Laboratory data

formula	quadrupole splitting (measured) [mm/s]
Na2Fe(CN)5NO(H2O)2 (light-induced metastable state MS2, for Fe)	2.9
CoFeF5(H2O)2 (powder, inverse weberite, Fe3+ site, paramagnetic range, for Fe)	0.63
Fe2O3 (R-3c, hematite, antiferromagnetic state, for Fe, 4.2 K)	0.41
FeO(OH) (lepidocrocite, magnetically ordered state, for Fe, 4.2 K)	0.02
NdCo12B6 (18h site, doped with 0.5 wt% 57Fe, for Fe, 298 K)	0.64
BaFe11MnO19 (powder, hexaferrite, 4f2 site, magnetic sextet, for Fe, 300 K)	0.19
Pr2Fe14B (8j2 site, for Fe, 298 K)	0.67
AuSe (powder, α, Au(III) site, side-by-side doublet fit, for Au)	3.2